Values from experiment

K3V5O14 (P31m, apical bond of VO5 square pyramid, for V-O) | lab-measured | bond length 1.6 Å
Li (P63/mmc, α (hcp, Mg type), phase stable below 72 K, for Li-Li) | lab-measured | bond length 3.1 Å
SiO2 (α-quartz, longer of two Si-O bonds, for Si-O, 298 K) | lab-measured | bond length 1.6 Å
As (arsenic type, for As-As) | lab-measured | bond length 2.5 Å
Pd80Si20 (amorphous, for Pd-Pd) | lab-measured | bond length 2.8 Å
Mg2SiO4 (Pnma, forsterite, Mg(2)-O(1) bond, for Mg-O, 1323 K) | lab-measured | bond length 2.2 Å
Dy (for Dy-Dy, 298 K) | lab-measured | bond length 3.5 Å
NaAlSi2O6 (C2/c, jadeite, mean in SiO4 tetrahedron, for Si-O) | lab-measured | bond length 1.6 Å
K2Pt(CN)4Cl0.32(H2O)2.6 (tetragonal, for Pt-Pt) | lab-measured | bond length 2.9 Å
Nb (Im-3m, bcc (A2), for Nb-Nb, 293 K) | lab-measured | bond length 2.9 Å
Ba3Si6O12N2 (P-3, Ba(2) site, for Ba-N) | lab-measured | bond length 3 Å
Na2Cd2P6O18(H2O)14 (P-1, mean over NaO6 octahedra, for Na-O) | lab-measured | bond length 2.5 Å